| composition | microindentation hardness [kgf/mm²], experimental |
|---|---|
| Nb0.95Ta0.05C (carbide phase in cemented carbide, nominal composition) | 1900 |
| Bi2Se3 | 85 |
| FeSi (fersilicite, average, natural mineral grains) | 812 |
| TaC | 1800 |
| Fe0.88Ge0.12 (α solid solution, heat treated at 1000 C) | 320 |
| Al0.424Mg0.576 (polycrystal, γ, 50 g load) | 230 |
| NiSb (breithauptite, natural mineral, mean value) | 563 |
| Co37.5Fe37.5B10Si15 (amorphous, as-quenched metallic glass) | 790 |